Measured properties

Fe (dilute impurity in iron host, for Ge) | measured | hyperfine field 6 T